- Cu6PbO8 (at 546 nm, murdochite): reflectance (measured) 17 %
- BN (F-43m, at 14286 nm, zincblende): reflectance (measured) 25 %
- Fe2O3 (at 589 nm, hematite, minimum over orientations, anisotropic): reflectance (measured) 24 %
- Ag (film, at 397 nm): reflectance (measured) 96.2 %
- Fe3O4 (at 546 nm, magnetite): reflectance (measured) 20 %
- NiS (at 546 nm, millerite, along c): reflectance (measured) 56.2 %
- InP (at 619.9 nm, derived from measured dielectric function): reflectance (measured) 31.7 %
- Hg3(CO3)(OH)(H2O)2 (Pbca, at 580 nm, peterbaylissite, R1, lower-reflectance polarisation): reflectance (measured) 10.9 %
- Cu2O (at 700 nm, cuprite): reflectance (measured) 23 %
- Cr (film, at 400 nm, electroplated, 9° incidence, hemispherical collection, 298 K): reflectance (measured) 57 %
- CuAuTe4 (at 640 nm, kostovite, R1, lower-reflectance polarisation): reflectance (measured) 52.5 %
- NiS2 (at 650 nm, vaesite): reflectance (measured) 31.5 %
- Ag3SbS3 (at 546 nm, pyrargyrite, in the basal plane): reflectance (measured) 30.3 %
- V7S8 (P3221, at 640 nm, eliopoulosite, natural mineral, ordinary ray, in the basal plane): reflectance (measured) 42.1 %
- Te (red light, polished section): reflectance (measured) 55 %
- Pb4FeSb6S14 (P21/c, at 400 nm, jamesonite, R2, maximum for polarised light): reflectance (measured) 42.5 %